Values from experiment

As measured, USn0.2Ni4.8 is found to have a unit cell of a = 6.82 Å.
As measured, Mg5Fe3SbO12 (Fd-3m, polycrystal, spinel) is found to have a unit cell of a = 8.48 Å.
As measured, Mg2GeS4 (orthorhombic) is found to have a unit cell of c = 6 Å.
GaN (film, epitaxial on Si, after heating) was studied experimentally, and its unit cell equals a = 3.18 Å, c = 5.19 Å.
(NH4)2CrO4 was studied experimentally, and its unit cell equals a = 12.3 Å.
Mg1.4Fe0.6SiS4 (orthorhombic) was studied experimentally, and its unit cell equals a = 12.63 Å, b = 7.35 Å, c = 5.9 Å.
As measured, TaB (TlI type, Amma setting) is found to have a unit cell of a = 3.16 Å, b = 3.28 Å, c = 8.67 Å.
As measured, AgNiF3 (Pm-3m, cubic perovskite) is found to have a unit cell of a = 3.94 Å.